Laboratory data

- CuV2S4 (Fd-3m, powder, cubic normal spinel, 150 K): unit cell (lab-measured) a = 9.82 Å
- Rb2Pt(SCN)6 (K2Pt(SCN)6 type): unit cell (lab-measured) a = 6.75 Å, c = 10.47 Å
- PbIn(AsO4)(AsO3OH): unit cell (lab-measured) a = 4.96 Å, b = 8.59 Å, c = 15.87 Å
- Pb(Ni0.33Nb0.67)O3 (perovskite): unit cell (lab-measured) a = 4.03 Å
- SnAs (Fm-3m, rock salt): unit cell (lab-measured) a = 5.7 Å
- Gd6Al3.33Se14 (hexagonal Ce6Al3.33S14 type): unit cell (lab-measured) a = 10.05 Å, c = 6.19 Å
- KCuF3 (tetragonal perovskite, 78 K): unit cell (lab-measured) a = 4.12 Å, c = 3.91 Å
- NdGaO3 (perovskite, pseudocubic lattice parameter): unit cell (lab-measured) a = 3.84 Å
- Co1.5Zn0.5TiO4 (Fd-3m, spinel): unit cell (lab-measured) a = 8.45 Å
- UAlNi4 (F-43m, UNi5 type (AuBe5 type), cubic): unit cell (lab-measured) a = 6.81 Å
- Ag2Se (α, body-centred cubic anion lattice, 523 K): unit cell (lab-measured) a = 4.98 Å
- Li2TeO4 (P4122, tetragonal, distorted inverse spinel): unit cell (lab-measured) a = 6.04 Å, c = 8.29 Å
- NiH (Fm-3m, NaCl type): unit cell (lab-measured) a = 3.74 Å
- Ce2Al(SiO4)2(OH) (törnebohmite): unit cell (lab-measured) a = 7.38 Å, b = 5.67 Å, c = 16.94 Å
- BaZrO3 (perovskite, pseudocubic lattice parameter): unit cell (lab-measured) a = 4.19 Å
- Zn(OH)2 (orthorhombic): unit cell (lab-measured) a = 5.17 Å, b = 8.55 Å, c = 4.93 Å